Experimental results

| compound | elastic constant C44 [GPa], measured |
|---|---|
| Ru (P63/mmc, hcp, 923 K) | 153 |
| Pb (fcc, 298 K) | 14 |
| CoO (cubic, 298 K) | 83 |
| Be | 162 |
| LiNbO3 (trigonal, 298 K) | 60 |
| Gd3Ga5O12 (garnet, 298 K) | 90 |
| Mo (Im-3m, bcc, 1173 K) | 100 |
| SiO2 (α-cristobalite) | 67 |
| Al (298 K) | 28 |
| Hg (R-3m, α-Hg, 83 K) | 13 |
| Fe (cubic, 298 K) | 116 |
| Nd3Ga5O12 (Ia-3d, garnet) | 84 |